{"formula": "ZnSe (F-43m, zincblende, direct, 300 K)", "source": "lab-measured", "band gap [eV]": 2.58}
{"formula": "GaP (0 K)", "source": "lab-measured", "band gap [eV]": 2.33}
{"formula": "CuInSe2 (thermal gap, 300 K)", "source": "lab-measured", "band gap [eV]": 1.0}
{"formula": "GaAs (film, epitaxial layer, cryogenic temperature)", "source": "lab-measured", "band gap [eV]": 1.52}
{"formula": "B (crystalline boron, electrical measurements)", "source": "lab-measured", "band gap [eV]": 1.42}
{"formula": "Bi2FeCrO6 (solar cell absorber, gap depends on Fe/Cr ordering)", "source": "lab-measured", "band gap [eV]": 1.5}
{"formula": "Cs2Sn4S9 (orthorhombic)", "source": "lab-measured", "band gap [eV]": 2.66}
{"formula": "B6P (rhombohedral, indirect, 300 K)", "source": "lab-measured", "band gap [eV]": 3.3}
{"formula": "SnO2 (P42/mnm, cassiterite, approximate value)", "source": "lab-measured", "band gap [eV]": 3.6}
{"formula": "Mg0.5Zn0.5O (film, cubic)", "source": "lab-measured", "band gap [eV]": 5.0}
{"formula": "AgGaS2 (chalcopyrite)", "source": "lab-measured", "band gap [eV]": 2.76}
{"formula": "InAs (cubic, direct, 300 K)", "source": "lab-measured", "band gap [eV]": 0.35}